{"formula": "K3ErCl6 (β)", "source": "experimental", "melting point [°C]": 808}
{"formula": "H2SeO4(H2O)6 (incongruent)", "source": "experimental", "melting point [°C]": -68.5}
{"formula": "NaAl11O17", "source": "experimental", "melting point [°C]": 2000}
{"formula": "CePO4 (P21/c, monazite)", "source": "experimental", "melting point [°C]": 2045}
{"formula": "KI (Fm-3m, NaCl type)", "source": "experimental", "melting point [°C]": 693}
{"formula": "VN (cubic)", "source": "experimental", "melting point [°C]": 2320}
{"formula": "FeI2", "source": "experimental", "melting point [°C]": 601}
{"formula": "NaNO3 (R-3c, calcite type)", "source": "experimental", "melting point [°C]": 306.8}
{"formula": "Si (cubic)", "source": "experimental", "melting point [°C]": 1415}
{"formula": "BaMgF4", "source": "experimental", "melting point [°C]": 865}
{"formula": "BeAl2O4 (chrysoberyl)", "source": "experimental", "melting point [°C]": 1873}
{"formula": "Na2Al22O34 (β-alumina)", "source": "experimental", "melting point [°C]": 2050}